Values from experiment

formula, source, diffusion prefactor D0 [cm²/s]
"Fe3Al (Im-3m, A2, approximate composition, for Fe)", experimental, 0.81
"GaAs (F-43m, zincblende, effective coefficient, decreases with increasing temperature, for Tm)", experimental, 2.3e-16
"Sn (body-centred tetragonal, for Ag, along c, 403 to 503 K)", experimental, 0.0071
"Fe0.9782Ni0.0218 (polycrystal, γ, for Ni)", experimental, 0.593
Ni (for Fe), experimental, 0.8
"Si (intrinsic diffusion, with Q = 3.69 eV, for P)", experimental, 5.3
"Gd2O3 (for O, 1013 to 1273 K)", experimental, 0.000587
"Ta (for Nb, 1194 to 2757 K)", experimental, 0.23
Ni (for Ni), experimental, 1.3
Si (for He), experimental, 0.11
"KAlSi3O8 (orthoclase, Or94 composition, for Na, 773 to 1073 K)", experimental, 8.9
"Nb (interstitial impurity, for O)", experimental, 0.021
"Ag0.9984Sn0.0016 (for Ag, 973 to 1103 K)", experimental, 0.132
Zn (for Zn), experimental, 0.2
"WC (for W, 2403 to 2573 K)", experimental, 7.33
Pb (for Ag), experimental, 0.0745
"U (polycrystal, β, for Co, 964 to 1036 K)", experimental, 0.0154
Co (for Co), experimental, 0.37
"Zr (α, for Cr, in the basal plane, 1023 to 1121 K)", experimental, 0.2